Task: give the experimental result for Co3O4 (298 K).
Answer: formation enthalpy -880 kJ/mol

Task: give the experimental result for BeS (298 K).
Answer: formation enthalpy -234 kJ/mol

Q: What formation enthalpy has been measured for MgSeO4 (298 K)?
A: -968 kJ/mol.

Q: What formation enthalpy has been measured for Nb2O5 (298 K)?
A: -1900 kJ/mol.

Q: What formation enthalpy has been measured for Co0.72Se (recalculated from high-temperature measurements, 298.15 K)?
A: -54 kJ/mol.

Task: give the experimental result for AlCl3 (298 K).
Answer: formation enthalpy -706 kJ/mol

Q: What formation enthalpy has been measured for Tc2O7 (298 K)?
A: -1120 kJ/mol.

Task: give the experimental result for CuSO4 (rhombic, 298 K).
Answer: formation enthalpy -771 kJ/mol

Q: What formation enthalpy has been measured for CdCl2(H2O)2.5 (monoclinic, 298 K)?
A: -1130 kJ/mol.

Q: What formation enthalpy has been measured for K2SO4 (orthorhombic)?
A: -1440 kJ/mol.

Q: What formation enthalpy has been measured for P4O10 (phosphorus reference state is red, 298 K)?
A: -2940 kJ/mol.

Q: What formation enthalpy has been measured for CoCO3 (298 K)?
A: -713 kJ/mol.

Q: What formation enthalpy has been measured for Rb2O3 (298 K)?
A: -528 kJ/mol.

Task: give the experimental result for P4S10 (from red phosphorus).
Answer: formation enthalpy -275 kJ/mol

Q: What formation enthalpy has been measured for BeSO4 (298 K)?
A: -1200 kJ/mol.

Task: give the experimental result for LiCl(H2O) (P42/nmc, tetragonal, 298.15 K).
Answer: formation enthalpy -712 kJ/mol

Task: give the experimental result for Cr2S3 (298.15 K).
Answer: formation enthalpy -432 kJ/mol

Q: What formation enthalpy has been measured for MgCl2(H2O)4 (298 K)?
A: -1900 kJ/mol.

Task: give the experimental result for LaC2 (298 K).
Answer: formation enthalpy -89 kJ/mol

Q: What formation enthalpy has been measured for NaBr (Fm-3m, B1, 298 K)?
A: -360 kJ/mol.

Q: What formation enthalpy has been measured for BaO (cubic, 293 K)?
A: -558 kJ/mol.

Task: give the experimental result for CaC2 (298 K).
Answer: formation enthalpy -59 kJ/mol

Task: give the experimental result for ZrN (298 K).
Answer: formation enthalpy -355 kJ/mol

Q: What formation enthalpy has been measured for ZrF3?
A: -1440 kJ/mol.

Q: What formation enthalpy has been measured for Nb2N (hexagonal, 298 K)?
A: -253 kJ/mol.

Q: What formation enthalpy has been measured for CuSO4 (298 K)?
A: -771 kJ/mol.

Q: What formation enthalpy has been measured for MnSi (P213, B20, 298 K)?
A: -59 kJ/mol.

Task: give the experimental result for CaMgSiO4 (298 K).
Answer: formation enthalpy -2260 kJ/mol

Q: What formation enthalpy has been measured for LiBO2 (monoclinic)?
A: -1020 kJ/mol.

Q: What formation enthalpy has been measured for SiO2 (P42/mnm, stishovite, 298 K)?
A: -874 kJ/mol.

Task: give the experimental result for Cr23C6 (298 K).
Answer: formation enthalpy -327 kJ/mol

Task: give the experimental result for Gd(NO3)3(H2O)6 (triclinic).
Answer: formation enthalpy -3040 kJ/mol